Values from experiment

- Au (sublimation enthalpy): cohesive energy (lab-measured) 3.6 eV per atom
- P4 (P4, atomisation enthalpy at 298 K, 298 K): cohesive energy (lab-measured) 3.3 eV per atom
- Pd (heat of sublimation): cohesive energy (lab-measured) 4.1 eV per atom
- NiZr (Cmcm, B33 (CrB type)): cohesive energy (lab-measured) 5.9 eV per atom
- CsI: cohesive energy (lab-measured) 2.7 eV per atom
- F (solid, atomization enthalpy at 0 K, 0 K): cohesive energy (lab-measured) 0.84 eV per atom
- Hg (rhombohedral): cohesive energy (lab-measured) 0.67 eV per atom
- Y (heat of sublimation at 298 K, 298 K): cohesive energy (lab-measured) 4.2 eV per atom